Reported measurements

compound	unit cell (measured)
TbB4 (P4/mbm, powder, ThB4 type)	a = 7.12 Å, c = 4.03 Å
ZrSiO4 (I41/a, scheelite)	c = 10.45 Å
Ca2Sm3(SiO4)2(PO4)O (apatite)	a = 9.41 Å, c = 6.91 Å
Mg24Y5 (I-43m, A12)	a = 11.3 Å